composition	Vickers hardness (experimental) [kgf/mm²]
Cu6SnMoS8 (hemusite)	166
Al2Ca (293 K)	356
Si3N4 (ceramic, hot-pressed, commercial ceramic, second analysis, 298 K)	1600
C (Fd-3m, film, diamond)	9500